By experiment, one obtains for OsP4 (P-1, h (triclinic), 298 K) a density of 6.73 g/cm³. Measurements on Th3N4 (hexagonal) yield a density of 10.55 g/cm³. Measurements on InF3 (hexagonal, 298 K) yield a density of 4.39 g/cm³. By experiment, one obtains for BaS4(H2O)2 (orthorhombic, 293 K) a density of 2.988 g/cm³. Measurements on Na2MgAl10O17 (β''-Al2O3) yield a density of 3.3 g/cm³. Measurements on Pd0.603Ag0.397 yield a density of 11.3 g/cm³. By experiment, one obtains for Al4Ta3O13(OH) (P6/m, simpsonite, calculated from X-ray cell) a density of 6.826 g/cm³. Measurements on NiSiF6(H2O)6 (trigonal) yield a density of 2.13 g/cm³. By experiment, one obtains for Rb2Fe(SO4)2(H2O)6 (monoclinic) a density of 2.516 g/cm³. Measurements on PbIn(AsO4)(AsO3OH) yield a density of 5.911 g/cm³. By experiment, one obtains for CrN (Fm-3m, NaCl type) a density of 6.14 g/cm³. By experiment, one obtains for Na2Mg38Al24(CO3)13(SO4)8(OH)108(H2O)56 (R-3m, motukoreaite, calculated from X-ray cell) a density of 1.9 g/cm³. Measurements on AlB2 (specific gravity) yield a density of 3.2 g/cm³. Measurements on VP (hexagonal, theoretical density) yield a density of 5 g/cm³. Measurements on Pb3(CO3)2(OH)2 (hydrocerussite) yield a density of 6.68 g/cm³. Measurements on NaLiSi2O5(H2O)2 (C2/c, silinaite) yield a density of 2.24 g/cm³. By experiment, one obtains for Y3Al5O12 (Ia-3d, garnet) a density of 4.559 g/cm³. Measurements on CaMn4Si5O15 (rhodonite) yield a density of 3.75 g/cm³. By experiment, one obtains for Sb2O3 (valentinite) a density of 5.7 g/cm³. By experiment, one obtains for Ti (α, hcp) a density of 4.507 g/cm³. Measurements on Mn3Al2(SiO4)3 (Ia-3d, spessartite garnet, given as specific gravity) yield a density of 4.19 g/cm³. By experiment, one obtains for Fe4Be3(SiO4)3S (danalite, calculated from X-ray cell) a density of 3.4 g/cm³. By experiment, one obtains for Pb5Sb8S17 (plagionite, calculated from X-ray cell) a density of 5.58 g/cm³. Measurements on Cu2(AsO4)(OH) (olivenite, specific gravity) yield a density of 4.3 g/cm³.